Reported measurements

formula	resistivity (experimental) [μΩ cm]
Hf (300 K)	34
W (bcc, 293 K)	5.56
TaC0.95 (γ)	34
Ru (P63/mmc, hcp, 298 K)	7.14
Pu (Im-3m, ε, bcc, high-temperature phase, true measurement temperature unclear)	114
Cu0.626Pd0.374 (50 wt% Cu, 293 K)	27.79
Au (residual resistivity subtracted, 200 K)	1.44
La1.85Sr0.15CuO4 (normal state, just above Tc, along c, 35 K)	70000
Dy (α (hcp), 298 K)	92.6
TiC (73 K)	148
Y (polycrystal, 298 K)	59
Mg	4.411
Cu0.902Zn0.098 (90 wt% Cu, 300 K)	3.86
Zn (conductivity)	5.95
As (rhombohedral, 1073 K)	200
NiSi2 (film, UHV-evaporated Ni on single-crystal Si, annealed 750-800 C in UHV, 298 K)	35
Zn (commercial zinc, about 0.1% Pb, 293 K)	6.1
ZrSi (film, deposited film, may depend on deposition, 293 K)	49.4
Fe3O4 (Fd-3m, magnetite, inverse spinel, conductivity, approximate value, 298 K)	5000
Gd (α, along c, 298 K)	121.7
Er (293 K)	86.96
Lu (P63/mmc, hcp, 298 K)	60
Pd (1000 K)	31.9
Sb (rhombohedral, in the basal plane, 273 K)	36
W (bulk)	5.65
K (conductivity, 194.9 K)	4.29
Th (298 K)	13
Hf (as-deposited crystal bar, 0.7% Zr, 473 K)	61.1
Pb2Os2O7 (Fd-3m, pyrochlore, nominal, oxygen content 7-x, 300 K)	400
Ti (1073 K)	165
C (P63/mmc, graphite, along a)	50
C (P63/mmc, graphite, very-high-quality natural crystals; synthetic graphite far higher, along c, 300 K)	5000